[measured] SiC (6H, acceptor, hexagonal site, for B): defect level above the valence band = 0.27 eV
[measured] Si (+/0 transition, amphoteric, at (111)Si/SiO2 interface, approximate, for Pb centre (interfacial Si dangling bond)): defect level above the valence band = 0.3 eV
[measured] Si (double donor (+/2+), interstitial, for Mn): defect level above the valence band = 0.25 eV
[measured] Si (donor (0/+), interstitial Fe-substitutional Al, <111> pair, for Fe-Al pair): defect level above the valence band = 0.2 eV
[measured] GaAs (double acceptor, second ionisation level, for Cu): defect level above the valence band = 0.47 eV
[measured] SiC (P63mc, 4H, acceptor, for Ga): defect level above the valence band = 0.27 eV
[measured] Si (deep level, depends on quenching rate, for Fe): defect level above the valence band = 0.43 eV
[measured] Ge (acceptor, impurity concentration below 5e15 cm-3, for In): defect level above the valence band = 0.0112 eV
[measured] Ge (acceptor, for Pt): defect level above the valence band = 0.67 eV